Reported measurements

In the laboratory, UO2 (ceramic, at 1 MHz) shows a static permittivity of 24.

According to lab measurements, Al2O3 (ceramic, 99% alumina, at 1 MHz) has a static permittivity of 10.

According to lab measurements, AsCl3 (223 K) has a static permittivity of 3.6.

According to lab measurements, NiSO4(H2O)6 (eps11, 298 K) has a static permittivity of 6.2.

In the laboratory, CdTe (F-43m, sphalerite, clamped (constant strain), 77 K) shows a static permittivity of 9.65.

In the laboratory, Na0.5K0.5NbO3 (ceramic, perovskite, at 10 kHz, 298 K) shows a static permittivity of 610.

According to lab measurements, Hg0.91Mn0.09Te (77 K) has a static permittivity of 19.6.

In the laboratory, ZnO (approximate) shows a static permittivity of 10.

According to lab measurements, InSb has a static permittivity of 16.9.

In the laboratory, AlAs shows a static permittivity of 10.16.

According to lab measurements, CaTi0.6(Mg0.3333Nb0.6667)0.4O3 (ceramic, at 5.4 GHz) has a static permittivity of 68.

In the laboratory, NH4H2PO4 (free (constant stress), along c) shows a static permittivity of 15.3.

According to lab measurements, Mg2TiO4 (ceramic, at microwave frequency) has a static permittivity of 14.2.

According to lab measurements, Nb2O5 (M, along perpendicular to needle axis) has a static permittivity of 75.

According to lab measurements, AlN (ceramic, at 1 MHz, 298 K) has a static permittivity of 8.6.

According to lab measurements, Ba3Mg0.85Ta1.7Sn0.45O9 (ceramic, microwave frequency) has a static permittivity of 24.